| compound | refractive index, measured |
|---|---|
| MgSO4(H2O) (C2/c, at 589 nm, kieserite, middle principal value) | 1.5 |
| SiO2 (at 52219 nm, quartz, in the basal plane, 298 K) | 2.2 |
| Fe2(TeO3)2SO4(H2O)3 (at 589 nm, poughite, middle principal value) | 2 |
| YbF3 (film, at 10000 nm, e-beam evaporated) | 1.5 |